{"formula": "SiO2 (P41212, keatite)", "source": "experimental", "density [g/cm³]": 2.5}